Values from experiment

Researchers measured Al2O3 (film, barrier 1 of asymmetric Al-Al2O3-Al tunnel junction, with Al) and found that its Schottky barrier for electrons is 1.5 eV.

When Al0.15Ga0.85N (film, 1e+17 carriers per cm³, with Ni) is measured, the Schottky barrier for electrons is 1.26 eV.

Researchers measured GaN (film, 7.1e+15 carriers per cm³, n-type, 100 um diode, ideality factor 1.01, with Ni) and found that its Schottky barrier for electrons is 0.87 eV.

Researchers measured Si (n-type, reference diode, with Au) and found that its Schottky barrier for electrons is 0.76 eV.

When Si (before irradiation, ideality factor 1.44, with Au) is measured, the Schottky barrier for electrons is 0.68 eV.

When SiC (F-43m, 3C, n-type, as-deposited contact, with Al) is measured, the Schottky barrier for electrons is 0.16 eV.

When Ge (n-type, effective barrier lowered by dopant implantation after germanidation, with NiGe) is measured, the Schottky barrier for electrons is 0.1 eV.

When GaAs ((100) face, epitaxial Al grown in situ by MBE, as-grown, with Al) is measured, the Schottky barrier for electrons is 0.78 eV.